Reported measurements

When CO (β, 68 K) is measured, the elastic constant C12 is 1.1 GPa.

When LiF (100 K) is measured, the elastic constant C12 is 42 GPa.

When CoO (below Neel temperature, 110 K) is measured, the elastic constant C12 is 183 GPa.

Researchers measured SiO2 (quartz, 293 K) and found that its elastic constant C12 is 6.9 GPa.

When SiO2 (quartz) is measured, the elastic constant C12 is 7 GPa.

When Al is measured, the elastic constant C12 is 61 GPa.

Researchers measured Ag (300 K) and found that its elastic constant C12 is 94 GPa.

Researchers measured Li (298 K) and found that its elastic constant C12 is 11 GPa.

When NH4Cl (solid, 210 K) is measured, the elastic constant C12 is 14 GPa.

When FeGe2 (293 K) is measured, the elastic constant C12 is 67 GPa.

When Pb (Fm-3m, fcc, 298 K) is measured, the elastic constant C12 is 42 GPa.

Researchers measured NaF (adiabatic, 298 K) and found that its elastic constant C12 is 24 GPa.